formula	heat capacity (lab-measured) [cal/(mol K)]
NiS0.84 (298 K)	10
TaN (293 K)	9.7
Zn3N2 (298.15 K)	26
Si (crystalline, 298 K)	4.8
Fe4N (298 K)	29
Er2(SO4)3(H2O)8 (300 K)	138
AuI (298 K)	12
NdN (293 K)	12
Mn (α, 298.16 K)	6.3
Fe3Si (α, 293 K)	24
Ce2S3 (approximate value, 293 K)	30
PdS2 (298 K)	16
WOCl4 (298 K)	35
VO (298 K)	11
GdN (293 K)	12
ZrBr3 (298 K)	24
S (α-orthorhombic, 298.16 K)	5.4
Al4C3 (298 K)	28
KF	12
Ca3MgSi2O8 (298 K)	60
C (diamond, 298.16 K)	1.5
W (298 K)	6
Mn (298.15 K)	6.3
Ag2S (α, orthorhombic, 298 K)	18
TlBr (298.15 K)	12
FeO (tabulated as Cv, said usable as Cp, 300 K)	12
PbSe (298 K)	12
Fe2(SO4)3 (mean over range, 273 to 373 K)	66
NiSi (293 K)	11
Cu2Se (α, constant value given for the temperature range, 273 to 383 K)	21
Ca3N2 (293 K)	27
HfC0.98 (298.15 K)	9